Measured properties

composition & method & formation enthalpy [kJ/mol] \\
\hline
Ag2CrO4 (orthorhombic, 298 K) & experiment & -721.3 \\
B2S3 (298 K) & experiment & -238 \\
Na3VO4 (298 K) & experiment & -1757.9 \\
FeO (298 K) & experiment & -269.9 \\
Ni3N & experiment & -0.81 \\
Mg2Sn (Fm-3m, calcium fluoride structure) & experiment & -78 \\
SrH2 & experiment & -177 \\
AlNi (β′, 298 K) & experiment & -118 \\